Laboratory data

Experiments find that Tb3Fe26.0Cr3.0 (3:29 structure, 300 K) has a saturation moment per atom of 0.531 μB. Experiments find that Co (hexagonal) has a saturation moment per atom of 1.7 μB. Experiment gives Co2MnGa (Fm-3m, L2_1 Heusler) a saturation moment per atom of 1.02 μB. Experiments find that Ti0.98Fe0.02O2 (printed per dopant cation) has a saturation moment per atom of 0.016 μB. Experiment gives Ce0.4Nd0.6Al2 (4.2 K) a saturation moment per atom of 0.52 μB. Experiment gives Gd (α, near 0 K) a saturation moment per atom of 7.63 μB. Experiments find that GaV4S8 has a saturation moment per atom of 0.062 μB. Experiments find that MnCr2O4 (spinel) has a saturation moment per atom of 0.171 μB. Experiments find that Lu6Mn23 (spontaneous magnetization) has a saturation moment per atom of 0.317 μB. Experiment gives Sm2Fe17C2.5 (R-3m, Th2Zn17 type, C content approximate, 4.2 K) a saturation moment per atom of 1.6 μB. Experiment gives Co23Hf6 (Fm-3m, Th6Mn23 type) a saturation moment per atom of 0.523 μB. Experiment gives Ti0.96Co0.04O2 (film, rutile, as-made sputtered film) a saturation moment per atom of 0.0125 μB. Experiment gives CoFe2O4 (0 K) a saturation moment per atom of 0.471 μB. Experiment gives Gd3Fe5O12 (Ia-3d, garnet, extrapolated to 0 K, 0 K) a saturation moment per atom of 0.75 μB. Experiments find that ZrZn2 (low temperature) has a saturation moment per atom of 0.0567 μB. Experiments find that Er2Fe14BH3.7 (at 2 T, 4.2 K) has a saturation moment per atom of 0.802 μB. Experiments find that Ba2Cu2Fe12O22 (R-3m, Y-type hexaferrite, 0 K) has a saturation moment per atom of 0.187 μB. Experiment gives Co2VGa (at 4.2 or 5 K) a saturation moment per atom of 0.487 μB. Experiments find that Ni0.7018Rh0.2982 (from spontaneous magnetization) has a saturation moment per atom of 0.235 μB. Experiment gives Tb3Fe27Cr2 (300 K) a saturation moment per atom of 0.6875 μB. Experiments find that Mn2Ga (I4/mmm, D022) has a saturation moment per atom of 0.47 μB. Experiment gives GdAl2 a saturation moment per atom of 2.37 μB. Experiments find that Ti0.93Co0.07O2 (printed per dopant cation) has a saturation moment per atom of 0.0327 μB. Experiment gives La(Co0.885Si0.115)13 (4.2 K) a saturation moment per atom of 1.06 μB.